| Compound | Band gap (eV) |
|---|---|
| CuYO2 | 3.5 |
| CuY | 0 |
| yttrium phosphide | 1.0 |
| YMn2O5 | 1.21 |